{"formula": "Gd2O2S (ceramic, hexagonal, Pr,Ce,F-doped)", "source": "experimental", "density [g/cm³]": 7.3}
{"formula": "Mn4(AsO4)(OH)6 (jarosewichite, measured specific gravity)", "source": "experimental", "density [g/cm³]": 3.66}
{"formula": "K20Ga6Sb12.66 (hexagonal, X-ray density)", "source": "experimental", "density [g/cm³]": 3.05}
{"formula": "AlPO4 (monoclinic, calculated from X-ray cell, 463 K)", "source": "experimental", "density [g/cm³]": 2.179}
{"formula": "Fe (Im-3m, α (bcc), 295 K)", "source": "experimental", "density [g/cm³]": 7.877}
{"formula": "Al2O3 (R-3c, corundum)", "source": "experimental", "density [g/cm³]": 4.05}
{"formula": "Pu (γ)", "source": "experimental", "density [g/cm³]": 17.2}
{"formula": "BeAl2O4 (chrysoberyl, yellow gem)", "source": "experimental", "density [g/cm³]": 3.72}
{"formula": "(NH4)2OsCl6 (cubic, 298 K)", "source": "experimental", "density [g/cm³]": 2.93}
{"formula": "Eu2O3", "source": "experimental", "density [g/cm³]": 7.42}
{"formula": "Pb37As50S112 (P21, rathite-II)", "source": "experimental", "density [g/cm³]": 5.45}
{"formula": "NaF (298 K)", "source": "experimental", "density [g/cm³]": 2.805}
{"formula": "Ti3O5 (monoclinic, theoretical density)", "source": "experimental", "density [g/cm³]": 4.24}
{"formula": "Mn (γ, tetragonal, electrolytic)", "source": "experimental", "density [g/cm³]": 7.21}
{"formula": "Co (hcp)", "source": "experimental", "density [g/cm³]": 8.85}
{"formula": "FeAs2 (löllingite)", "source": "experimental", "density [g/cm³]": 7.4}
{"formula": "Ca4Al2(OH)12(SO4)(H2O)6 (kuzelite)", "source": "experimental", "density [g/cm³]": 1.98}
{"formula": "CuFe2S3 (Pnma, cubanite, calculated from X-ray cell, 298 K)", "source": "experimental", "density [g/cm³]": 4.076}
{"formula": "NaOCN", "source": "experimental", "density [g/cm³]": 1.94}
{"formula": "Mg2Si (Fm-3m, antifluorite, theoretical (fully dense) density)", "source": "experimental", "density [g/cm³]": 1.99}
{"formula": "LaB3O6 (C2/c, calculated from X-ray cell)", "source": "experimental", "density [g/cm³]": 4.219}
{"formula": "MnPtCl6(H2O)6 (trigonal)", "source": "experimental", "density [g/cm³]": 2.692}
{"formula": "Ir3Nb (Pm-3m, L12)", "source": "experimental", "density [g/cm³]": 18.8}
{"formula": "ZrF4", "source": "experimental", "density [g/cm³]": 4.5}
{"formula": "Sb (trigonal, 298 K)", "source": "experimental", "density [g/cm³]": 6.691}
{"formula": "(PNCl2)3 (cyclic trimer)", "source": "experimental", "density [g/cm³]": 1.98}
{"formula": "CuAlSe2 (I-42d, chalcopyrite, 298 K)", "source": "experimental", "density [g/cm³]": 4.69}
{"formula": "K3Li2Nb5O15 (tetragonal tungsten bronze)", "source": "experimental", "density [g/cm³]": 4.3}
{"formula": "Cu2O (cuprite, mineral, from specific gravity)", "source": "experimental", "density [g/cm³]": 6}
{"formula": "KMnEu3F12 (tetragonal)", "source": "experimental", "density [g/cm³]": 6.72}
{"formula": "NaCa2Mg5Si7AlO22F2 (fluor-edenite, monoclinic amphibole)", "source": "experimental", "density [g/cm³]": 3.077}
{"formula": "La (at STP)", "source": "experimental", "density [g/cm³]": 6.15}